By experiment, one obtains for TbAu2Si2 (I4/mmm, powder, ThCr2Si2 type) a unit cell of a = 4.23 Å, c = 10.16 Å. Measurements on CuMnO2 (crednerite) yield a unit cell of a = 5.59 Å. By experiment, one obtains for OsO2 (tetragonal) a unit cell of a = 4.51 Å, c = 3.19 Å. Measurements on CdSm (Pm-3m, CsCl type, 298 K) yield a unit cell of a = 3.78 Å. By experiment, one obtains for Sr(Mg0.5U0.5)O3 ((NH4)3FeF6 type) a unit cell of a = 8.19 Å. By experiment, one obtains for Mn0.25NbS2 (P63/m, hexagonal) a unit cell of a = 6.67 Å, c = 12.53 Å. By experiment, one obtains for NiCr2Se4 (monoclinic) a unit cell of a = 6.22 Å, b = 3.59 Å, c = 11.53 Å. By experiment, one obtains for LaH3 (BiF3 type (D03)) a unit cell of a = 5.6 Å. Measurements on Mg2Si2O6 (enstatite) yield a unit cell of a = 18.23 Å, b = 8.8 Å, c = 5.18 Å. By experiment, one obtains for MoSi2 (tetragonal) a unit cell of a = 3.2 Å, c = 7.88 Å. By experiment, one obtains for Hg5In2Te8 (sphalerite type, doubled cubic cell) a unit cell of a = 12.67 Å. By experiment, one obtains for La8NiGe5 (La8NiGe5 type) a unit cell of a = 15.59 Å, b = 18.38 Å, c = 11.35 Å. Measurements on Sm3S4 (I-42d) yield a unit cell of a = 8.56 Å, c = 8.56 Å. Measurements on Pr0.9Rh4Sb10.2Sn1.8 (Im-3, filled skutterudite) yield a unit cell of a = 9.25 Å. By experiment, one obtains for MgCr2O4 (Fd-3m, spinel) a unit cell of a = 8.32 Å. By experiment, one obtains for Sr0.65Ba0.35TiO3 (film, out-of-plane, from (004) line, film on (001) LaAlO3, 298 K) a unit cell of a = 3.94 Å. Measurements on PbTiO3 (P4mm, macedonite) yield a unit cell of a = 3.9 Å, c = 4.15 Å. Measurements on CoPt3 (cP4) yield a unit cell of a = 3.83 Å. Measurements on Tm(OH)3 (hexagonal) yield a unit cell of a = 6.21 Å, c = 3.49 Å. Measurements on FeAl2(SO4)4(H2O)22 (halotrichite) yield a unit cell of b = 24.29 Å, c = 6.18 Å. Measurements on GdFeAl (P63/mmc, MgZn2 type (C14)) yield a unit cell of a = 5.41 Å, c = 8.81 Å. Measurements on Ag8SnSe6 (cubic, 298 K) yield a unit cell of a = 11.07 Å. Measurements on W2Zr (Fd-3m, MgCu2 type) yield a unit cell of a = 7.62 Å. Measurements on MgGd2Mg2(GeO4)3 (Ia-3d, garnet) yield a unit cell of a = 12.31 Å.